Measured properties

Q: What effective paramagnetic moment has been measured for Dy2PdSi3 (for Dy)?
A: 10 μB.

Q: What effective paramagnetic moment has been measured for PrNi2B2C (average over directions, for Pr, 100 to 300 K)?
A: 3.8 μB.

Q: What effective paramagnetic moment has been measured for FeB (for Fe)?
A: 1.8 μB.

Q: What effective paramagnetic moment has been measured for Gd3Rh2 (high-temperature phase, unannealed, for Gd)?
A: 7.9 μB.